Values from experiment

GeS2 (high-temperature phase, tetrahedral metal coordination, for Ge-S) was studied experimentally, and its bond length equals 2.217 Å.

Rb2Pt(CN)4(H2O)1 (Pnna, intra-chain Pt-Pt stacking distance, for Pt-Pt) was studied experimentally, and its bond length equals 3.69 Å.

SrH2 (orthorhombic, shorter of two Sr-H distance sets, for Sr-H) was studied experimentally, and its bond length equals 2.35 Å.

Rh (ccp, for Rh-Rh) was studied experimentally, and its bond length equals 2.69 Å.

KAu(CN)2 (R-3, for K-N) was studied experimentally, and its bond length equals 2.7 Å.

As measured, Na4FeO3 (Cc, shortest of three Fe-O bonds, for Fe-O) is found to have a bond length of 1.87 Å.

MgHPO3(H2O)6 (R3, longer of two Mg-O distances, for Mg-O) was studied experimentally, and its bond length equals 2.102 Å.

As measured, RbH3(SeO3)2 (P212121, I, Se(2)-O(4) bond, for Se-O, 298 K) is found to have a bond length of 1.682 Å.